Q: What band gap has been measured for Cu3AsS4 (Pmn21, enargite, photoconductivity, 77 K)?
A: 1.5 eV.

Task: give the experimental result for BaGa2SnSe6 (trigonal).
Answer: band gap 1.9 eV

Task: give the experimental result for SiC (F-43m, 3C, indirect, 300 K).
Answer: band gap 2.4 eV

Task: give the experimental result for ZnSe (optical absorption and reflection).
Answer: band gap 2.6 eV

Task: give the experimental result for Cs2Cd3Te4 (direct, undoped).
Answer: band gap 2.5 eV

Task: give the experimental result for Ne (solid).
Answer: band gap 21.3 eV

Task: give the experimental result for RbI (film, from absorption step assigned to band-to-band transition, optical absorption, 20 K).
Answer: band gap 6.1 eV

Task: give the experimental result for PbTe (Fm-3m, rock-salt, low temperature).
Answer: band gap 0.2 eV

Task: give the experimental result for AgNbO3.
Answer: band gap 2.9 eV

Task: give the experimental result for FeSi (P213, B20, approximate value).
Answer: band gap 0.1 eV

Q: What band gap has been measured for Si (Fd-3m, diamond structure)?
A: 1.1 eV.

Task: give the experimental result for CdGa2S4 (I-4, reflection spectra).
Answer: band gap 3.6 eV